Experimental results

Task: give the experimental result for Ta2O5 (approximate).
Answer: static permittivity 26

Q: What static permittivity has been measured for AlN (P63mc, ceramic, wurtzite, at 7 GHz)?
A: 8.2.

Q: What static permittivity has been measured for Pb0.91La0.09(Zr0.65Ti0.35)0.9775O3 (ceramic, relaxor, stressed wafer with one side chemically reduced)?
A: 3142.

Task: give the experimental result for MgTa1.3Nb0.7O6 (ceramic, at microwave frequencies).
Answer: static permittivity 26.2

Task: give the experimental result for Sr3Ti2O7 (ceramic, microwave frequency).
Answer: static permittivity 58

Task: give the experimental result for ZnTe (cubic, -43m).
Answer: static permittivity 10.1

Task: give the experimental result for GaP (1.6 K).
Answer: static permittivity 11.02

Q: What static permittivity has been measured for Sr5Ta4O15 (ceramic, at microwave frequency)?
A: 43.5.

Task: give the experimental result for LiNbO3 (along 36° rotated y).
Answer: static permittivity 38.6

Q: What static permittivity has been measured for HCN (solid, at -70 C, 203 K)?
A: 3.05.

Q: What static permittivity has been measured for Ba2Ti9O20 (ceramic, at 4 GHz)?
A: 39.

Task: give the experimental result for PbNb2O6 (ceramic, poled, along poling direction).
Answer: static permittivity 225

Q: What static permittivity has been measured for Ba4Nd9.333Ti18O54 (ceramic, microwave frequency, hydrothermal powder)?
A: 88.

Task: give the experimental result for PbYb0.25Nb0.25Ti0.5O3 (film, epitaxial film, out-of-plane, along [001]).
Answer: static permittivity 1000

Task: give the experimental result for Zn2P2O7 (ceramic, α, microwave frequency).
Answer: static permittivity 7.5

Task: give the experimental result for Zr0.15Sn0.3Ti0.55O2 (amorphous, film, oxygen-deficient, O2-delta).
Answer: static permittivity 62.5

Task: give the experimental result for TiO2 (ceramic, at 6 GHz, ±5%, commercial grade).
Answer: static permittivity 96

Task: give the experimental result for ZnO.
Answer: static permittivity 7.9

Q: What static permittivity has been measured for Li0.06(K0.5Na0.5)0.94NbO3 (at 1 kHz)?
A: 360.

Q: What static permittivity has been measured for P (yellow (white) phosphorus)?
A: 4.1.

Q: What static permittivity has been measured for MgAl2O4 (Fd-3m, spinel, at 1 kHz and 1 MHz)?
A: 8.2.

Q: What static permittivity has been measured for TiO2 (amorphous, film, anodic oxide on Ti)?
A: 56.

Task: give the experimental result for BaTiO3 (small AC field, approximate, along a, 298 K).
Answer: static permittivity 5000

Q: What static permittivity has been measured for CeO2?
A: 21.2.

Task: give the experimental result for CaLi0.3Nb0.6Ti0.1O3 (ceramic, microwave, oxygen-deficient (O3-delta)).
Answer: static permittivity 35

Q: What static permittivity has been measured for BaTiO3 (unclamped, in the basal plane, 298 K)?
A: 4000.

Task: give the experimental result for NaCl.
Answer: static permittivity 5.7

Task: give the experimental result for AlN (film, crystalline ALD film on 4H-SiC, Al/N = 1.2 by XPS).
Answer: static permittivity 8.3

Q: What static permittivity has been measured for Ca5Ta2TiO12 (Pnma, ceramic, orthorhombic perovskite, at microwave frequency, sintered at 1625 C)?
A: 38.

Q: What static permittivity has been measured for ZrSiO4 (zircon, in the basal plane, 293 K)?
A: 12.

Q: What static permittivity has been measured for HfO2 (film, reactively sputtered)?
A: 24.5.

Task: give the experimental result for BN (film, hexagonal, CVD film, at 1 MHz, 293 K).
Answer: static permittivity 3.5